As measured, Ag2SeO3 is found to have a formation enthalpy of -365.26 kJ/mol.

Be2C (298 K) was studied experimentally, and its formation enthalpy equals -116.9 kJ/mol.

As measured, YbOCl (298 K) is found to have a formation enthalpy of -962 kJ/mol.

TeI4 (298 K) was studied experimentally, and its formation enthalpy equals -41.1 kJ/mol.